Laboratory data

formula	elastic constant C33 (measured) [GPa]
MgSiO3 (enstatite (orthorhombic pyroxene), 298 K)	214
ZnO (hexagonal, constant E, 298 K)	211
TiSe2 (P-3m1, trigonal)	39
Si3N4 (P63/m, β, whiskers)	600
Mg2SiO4 (wadsleyite (β))	272
K2Pt(CN)4Br0.3(H2O)3 (first sound, protonated, tetragonal, 290 K)	36
Tl (P63/mmc, hcp, 300 K)	53
BaTiO3 (ceramic, poled ceramic, poling axis = 3)	146
Mg (hexagonal, adiabatic, 298 K)	62